Laboratory data

Task: give the experimental result for LuMn6Sn6.
Answer: Curie-Weiss temperature 406 K

Task: give the experimental result for Dy2O2S (P-3m1).
Answer: Curie-Weiss temperature -15 K